Measured properties

Th (iodide thorium, 298 to 1273 K) | measured | linear thermal expansion coefficient 12.5 10⁻⁶/K
SiO2 (amorphous, mean up to 1100 C) | measured | linear thermal expansion coefficient 0.42 10⁻⁶/K
MgCr2O4 | measured | linear thermal expansion coefficient 6.9 10⁻⁶/K
In (tetragonal, in the basal plane, 284 K) | measured | linear thermal expansion coefficient 51 10⁻⁶/K
C (hexagonal, along c, 293 to 1073 K) | measured | linear thermal expansion coefficient 28.5 10⁻⁶/K
Cr2O3 (hexagonal) | measured | linear thermal expansion coefficient 5.6 10⁻⁶/K
Pd (commercial purity, 273 to 373 K) | measured | linear thermal expansion coefficient 11.7 10⁻⁶/K
Cu (303 to 333 K) | measured | linear thermal expansion coefficient 17.71 10⁻⁶/K
Pa (in the basal plane, 400 K) | measured | linear thermal expansion coefficient 21.4 10⁻⁶/K
W (2600 K) | measured | linear thermal expansion coefficient 7.76 10⁻⁶/K
Zn (at STP) | measured | linear thermal expansion coefficient 35 10⁻⁶/K
Pb (commercially pure, approximate, 293 to 373 K) | measured | linear thermal expansion coefficient 28.8 10⁻⁶/K
GdBaCo2O5 (double perovskite, oxygen content 5+delta, 373 to 973 K) | measured | linear thermal expansion coefficient 16.4 10⁻⁶/K
SiO2 (quartz, in the basal plane, 20 K) | measured | linear thermal expansion coefficient 0.53 10⁻⁶/K
MgO (cubic, whisker) | measured | linear thermal expansion coefficient 13.5 10⁻⁶/K
U | measured | linear thermal expansion coefficient 14.8 10⁻⁶/K
Ge (recommended values, 293 K) | measured | linear thermal expansion coefficient 5.7 10⁻⁶/K
B2O3 (amorphous, glass with 0.01 mol% Na2O, 293 to 323 K) | measured | linear thermal expansion coefficient 14.93 10⁻⁶/K
Ga2O3 (R-3c, film, α (corundum), epitaxial film on sapphire, thermal stress present, along c) | measured | linear thermal expansion coefficient 11 10⁻⁶/K
Al2O3 (manufacturer's data) | measured | linear thermal expansion coefficient 6.8 10⁻⁶/K
Al2O3 (in the basal plane, 2000 K) | measured | linear thermal expansion coefficient 10.75 10⁻⁶/K
Ti (hcp) | measured | linear thermal expansion coefficient 8.35 10⁻⁶/K
ZrN (fcc) | measured | linear thermal expansion coefficient 6 10⁻⁶/K
Gd3Sc2Ga3O12 (garnet, 300 K) | measured | linear thermal expansion coefficient 7.8 10⁻⁶/K
Sb (approximate, along c, 298 K) | measured | linear thermal expansion coefficient 16 10⁻⁶/K
Zn (298 K) | measured | linear thermal expansion coefficient 32.4 10⁻⁶/K
Mo3Si (443 to 1343 K) | measured | linear thermal expansion coefficient 6.5 10⁻⁶/K
MnF2 (along c, 300 K) | measured | linear thermal expansion coefficient 12.6 10⁻⁶/K
CaGeO3 (perovskite, along b, 520 to 673 K) | measured | linear thermal expansion coefficient 12.1 10⁻⁶/K
BeAl2O4 (alexandrite, Cr-doped (alexandrite), along c, 300 K) | measured | linear thermal expansion coefficient 7 10⁻⁶/K
UN (298 to 1273 K) | measured | linear thermal expansion coefficient 8.62 10⁻⁶/K
HfMg(WO4)3 (orthorhombic, above 400 K, along a) | measured | linear thermal expansion coefficient -5.2 10⁻⁶/K